Measured properties

When Ag2S (300 K) is measured, the band gap is 0.9 eV. Researchers measured CdGa2S4 (direct; nature of gap disputed, absorption, 298 K) and found that its band gap is 3.25 eV. Researchers measured HgS (α (trigonal)) and found that its band gap is 2.0 eV. Researchers measured ZnTe (F-43m, zincblende, low-temperature data where available) and found that its band gap is 2.39 eV. Researchers measured Li2SrSiS4 (tetragonal) and found that its band gap is 3.94 eV. When GaP (indirect, 0 K) is measured, the band gap is 2.32 eV. Researchers measured Hg4In2Se3Cl8 (orthorhombic) and found that its band gap is 2.34 eV. Researchers measured HfO2 and found that its band gap is 5.9 eV.